Measured properties

Measurements on Cu2ZnSiS4 (orthorhombic) yield a unit cell of b = 6.4 Å.

By experiment, one obtains for Sr4Y6Si6O24(OH)2 (apatite, hydrothermally synthesized) a unit cell of a = 9.52 Å, c = 6.91 Å.